formula & method & standard entropy [J/(mol K)] \\
\hline
SrZrO3 (monoclinic) & experiment & 115 \\
Ba(N3)2(H2O) & experiment & 188.28 \\
FeCl2 (CdCl2 type, 298 K) & experiment & 120 \\
MnSe (α, 298.15 K) & experiment & 90.8 \\
Na2Mg3Al2Si8O22(OH)2 (C2/m, glaucophane, 298 K) & experiment & 543.9 \\
Mg3N2 (298 K) & experiment & 87.9 \\
SiO2 (α-tridymite, 298 K) & experiment & 45.12 \\
PbS (galena, 298 K) & experiment & 91.2 \\
Fe7S8 (pyrrhotite) & experiment & 485.76 \\
AgIO3 (298 K) & experiment & 149.4 \\
MgSeO3(H2O)6 (powder, 298.15 K) & experiment & 328.5 \\
CdS (298 K) & experiment & 71 \\